Sr2ZnGe2OS6's forbidden gap is approximately 3.3 eV.

La2NiGe3 is a metal (Eg = 0 eV).

Take the forbidden gap of Ba3Ge2O4Te3 to be about 2.08 eV.

The forbidden gap of ZrGe is 0 eV, as it is metallic.